Laboratory data

## Ba2Sr2Sm2Ti7Ta3O28.5 (ceramic, at 3.3 GHz)
Experimental results
static permittivity: 111

## KCl (300 K)
Experimental results
static permittivity: 4.9

## LuAlO3 (film, hexagonal)
Experimental results
static permittivity: 10

## ZrSiO4 (approximate value)
Experimental results
static permittivity: 12

## Li2SO4(H2O) (tensor component 22, along b, 298 K)
Experimental results
static permittivity: 10

## Yb2BaCu0.25Zn0.75O5 (ceramic, at microwave frequency)
Experimental results
static permittivity: 15

## Si (amorphous, film, hydrogenated a-Si:H, undoped, approximate)
Experimental results
static permittivity: 11

## SrTiO3 (undoped, approximate value)
Experimental results
static permittivity: 350

## BeO (approximate, microwave substrate)
Experimental results
static permittivity: 6.6

## Zn1.8SiO3.8 (ceramic, at microwave frequency, nominal nonstoichiometric composition, sintered at 1300 C)
Experimental results
static permittivity: 6.6

## Ca3CoTa2O9 (ceramic, at microwave frequency)
Experimental results
static permittivity: 23

## PCl5 (408 K)
Experimental results
static permittivity: 4.2

## In0.53Ga0.47As (lattice-matched to InP)
Experimental results
static permittivity: 14

## KNO3 (orthorhombic, small-signal, along c, 298 K)
Experimental results
static permittivity: 5

## Na0.5K0.5NbO3 (film, at 10 kHz, rf magnetron sputtered, highest value reported)
Experimental results
static permittivity: 590

## Ca(La0.5Ta0.5)O3 (ceramic, at 9.8 GHz)
Experimental results
static permittivity: 20

## BeAl2O4 (along c, 298 K)
Experimental results
static permittivity: 8.3

## HfO2 (film, at 100 Hz, ALD film on GaAs, approximate)
Experimental results
static permittivity: 15

## SrBi2Ta2O9 (Aurivillius, approximate value, 298 K)
Experimental results
static permittivity: 180

## SiO2 (amorphous, fused quartz, at 100 GHz)
Experimental results
static permittivity: 3.8

## Ba2Ti9O20 (ceramic, at 4.0 GHz)
Experimental results
static permittivity: 40

## SiO2 (α-quartz, in-plane clamped (partially clamped) plate, in the basal plane)
Experimental results
static permittivity: 4.5

## LiNbO3 (film, thin film)
Experimental results
static permittivity: 29

## Pb0.45Ca0.55Fe0.45Nb0.45Sn0.1O3 (ceramic, perovskite, microwave frequency, sintered at 1150 C)
Experimental results
static permittivity: 85